{"formula": "AlAs (indirect, excitonic gap, photoluminescence, 77 K)", "source": "lab-measured", "band gap [eV]": 2.22}
{"formula": "CdS (P63mc, α, wurtzite)", "source": "lab-measured", "band gap [eV]": 2.58}